{"formula": "CrSi2 (annealed, load 50 g)", "source": "experimental", "microindentation hardness [kgf/mm²]": 798}
{"formula": "ScB2 (ceramic, hot-pressed)", "source": "experimental", "microindentation hardness [kgf/mm²]": 1742}
{"formula": "ThB6 (Pm-3m, CaB6 type)", "source": "experimental", "microindentation hardness [kgf/mm²]": 1740}
{"formula": "InAs (load 20 g, extrapolated to crack-free impressions)", "source": "experimental", "microindentation hardness [kgf/mm²]": 323}
{"formula": "ZrB2", "source": "experimental", "microindentation hardness [kgf/mm²]": 2250}
{"formula": "WCoB (polycrystal, orthorhombic)", "source": "experimental", "microindentation hardness [kgf/mm²]": 4650}
{"formula": "Zn (film, hexagonal, electrodeposited from cyanide solution)", "source": "experimental", "microindentation hardness [kgf/mm²]": 90}
{"formula": "TaB2 (hexagonal)", "source": "experimental", "microindentation hardness [kgf/mm²]": 2200}
{"formula": "NiAl (cubic)", "source": "experimental", "microindentation hardness [kgf/mm²]": 330}
{"formula": "ZrN (fcc)", "source": "experimental", "microindentation hardness [kgf/mm²]": 1520}
{"formula": "RhBi2 (β, 10 g load, mean value)", "source": "experimental", "microindentation hardness [kgf/mm²]": 45}
{"formula": "V (polycrystal, iodide-refined, arc remelted)", "source": "experimental", "microindentation hardness [kgf/mm²]": 76}